{"formula": "Ge", "source": "measured", "Debye temperature [K]": 370}
{"formula": "Hg (solid, fit of Debye model to heat capacity, calorimetric)", "source": "measured", "Debye temperature [K]": 97}
{"formula": "La (from data near half the Debye temperature, calorimetric)", "source": "measured", "Debye temperature [K]": 130}
{"formula": "Cd (high-temperature harmonic value, from entropy corrected to fixed volume, calorimetric)", "source": "measured", "Debye temperature [K]": 173}
{"formula": "Cr2AlC (211 MAX phase, calorimetric)", "source": "measured", "Debye temperature [K]": 648}
{"formula": "Cs (fitted from about one third of Debye temperature up to it, resistivity)", "source": "measured", "Debye temperature [K]": 37}
{"formula": "Be (limit as T approaches 0 K)", "source": "measured", "Debye temperature [K]": 1440}
{"formula": "KCN (Fm-3m, NaCl structure, from measured elastic constants, elastic)", "source": "measured", "Debye temperature [K]": 123}
{"formula": "NaI (Fm-3m, rock salt, elastic)", "source": "measured", "Debye temperature [K]": 156}
{"formula": "La1.8Sr0.2CuO4 (calorimetric)", "source": "measured", "Debye temperature [K]": 396}
{"formula": "Cu (from isotropic elastic constants, elastic, 290 K)", "source": "measured", "Debye temperature [K]": 332}
{"formula": "GaP (F-43m, zincblende, 0 K)", "source": "measured", "Debye temperature [K]": 450}
{"formula": "Pt (from specific heat at T near half the Debye temperature, calorimetric)", "source": "measured", "Debye temperature [K]": 225}
{"formula": "InSb (F-43m, polycrystal, zincblende, calorimetric, 273 K)", "source": "measured", "Debye temperature [K]": 161}
{"formula": "GdBa2Cu3O7 (nominal O7-δ, calorimetric)", "source": "measured", "Debye temperature [K]": 374}
{"formula": "Li2WO4 (powder, diffraction)", "source": "measured", "Debye temperature [K]": 205}
{"formula": "Ir (Fm-3m, fcc, 298 K)", "source": "measured", "Debye temperature [K]": 228}
{"formula": "SnO (Mössbauer Debye temperature of Sn site, for Sn)", "source": "measured", "Debye temperature [K]": 203}
{"formula": "As (effective value at T near half the Debye temperature, calorimetric)", "source": "measured", "Debye temperature [K]": 275}
{"formula": "Ta0.55Rh0.45 (amorphous)", "source": "measured", "Debye temperature [K]": 247}
{"formula": "C (Fd-3m, diamond, fit over the temperature range, calorimetric, 30 to 1169 K)", "source": "measured", "Debye temperature [K]": 1860}
{"formula": "C (Fd-3m, diamond, approximate, fit to specific heat, calorimetric)", "source": "measured", "Debye temperature [K]": 1860}
{"formula": "Er (for T near half the Debye temperature, calorimetric)", "source": "measured", "Debye temperature [K]": 165}
{"formula": "In (from heat capacity at T near half the Debye temperature, calorimetric)", "source": "measured", "Debye temperature [K]": 140}